Reported measurements

NaH (fcc) | measured | unit cell a = 4.879 Å
Gd2Zr2O7 (Fd-3m, powder, pyrochlore, approximate, 298 K) | measured | unit cell a = 10.53 Å